| formula | density [g/cm³], lab-measured |
|---|---|
| Rb2Sn2S8 (β, calculated from unit cell) | 3.28 |
| Mg (specific gravity of solid metal) | 1.74 |